Laboratory data

Experiments find that Ca2B6O11(H2O)7 (meyerhofferite, single tabulated value) has a refractive index of 1.535.
Experiment gives KAlSiO4 (amorphous, at 589 nm) a refractive index of 1.508.
Experiment gives Ca2(UO2)(CO3)3(H2O)11 (at 589 nm, liebigite, middle principal value) a refractive index of 1.503.
Experiment gives RbTiOPO4 (at 633 nm, least principal value) a refractive index of 1.7884.
Experiments find that TiO2 (film, e-beam evaporated from TiO2 at 1.00 nm/s) has a refractive index of 2.39.
Experiments find that Au (at 600 nm) has a refractive index of 0.2.
Experiments find that ZnS (F-43m, sphalerite, visible) has a refractive index of 2.368.
Experiments find that MgO (at 2000 nm) has a refractive index of 1.71.
Experiment gives LiF (at 5000 nm) a refractive index of 1.33.
Experiments find that MgSO4(H2O) (at 589 nm, kieserite, least principal value, 298 K) has a refractive index of 1.523.
Experiment gives K(AlSi3O8) (at 589 nm, orthoclase, single value) a refractive index of 1.52.
Experiments find that Na2Al2Si6O16(H2O)3 (at 589 nm, analcite, synthetic, hydrothermal, isotropic) has a refractive index of 1.482.
Experiments find that NaGaOCO3(H2O) (at 589 nm, middle principal value) has a refractive index of 1.536.
Experiment gives Fe (at 729 nm) a refractive index of 2.98.
Experiment gives Ca2Fe5Si8O22(OH)2 (C2/m, at 589 nm, ferrotremolite, middle principal value) a refractive index of 1.686.
Experiment gives CaCO3 (R-3c, at 630 nm, calcite, along c) a refractive index of 1.486.